[measured] Ba3.75Nd9.5Ti18O54 (ceramic, microwave frequency): static permittivity = 86